Values from experiment

When Sr0.5Ba0.5Nb2O6 (real part, pyroelectric detector material) is measured, the static permittivity is 400.

Researchers measured Ba6Ti2Nb8O30 (tetragonal tungsten bronze, at 10 kHz, along c, 298 K) and found that its static permittivity is 209.

Researchers measured HgS (α (cinnabar), constant strain, in the basal plane) and found that its static permittivity is 14.

When YTi0.5W0.5O4 (ceramic, microwave frequency) is measured, the static permittivity is 19.3.

When BaTiO3 (constant stress, along c) is measured, the static permittivity is 168.

Researchers measured Al2O3 (R-3c, α (sapphire), in the basal plane) and found that its static permittivity is 9.39.

When Bi2.5La1.5Ti3O12 (ceramic, at 100 kHz) is measured, the static permittivity is 168.

When Pb0.85La0.15TiO3 (film, sol-gel film on Pt, nominal 15% La) is measured, the static permittivity is 210.

When LiCl (Fm-3m, rock salt) is measured, the static permittivity is 11.86.

When SrTiO3 (ceramic, microwave frequency) is measured, the static permittivity is 300.

When BaTiO3 (ceramic, poled, free (constant stress), in the basal plane, 298 K) is measured, the static permittivity is 1450.

Researchers measured Si3N4 (291 K) and found that its static permittivity is 9.4.

When BaTiO3 (ceramic, tetragonal perovskite, poled, clamped (constant strain), along poling axis) is measured, the static permittivity is 1260.

When Ta2O5 (film, wet anodized film) is measured, the static permittivity is 25.

Researchers measured CaMoO4 (ceramic, hot pressed, at microwave frequency) and found that its static permittivity is 11.7.

When Sr(Y0.5Nb0.5)O3 (Pnma, ceramic, orthorhombic Pnma, at microwave frequencies) is measured, the static permittivity is 32.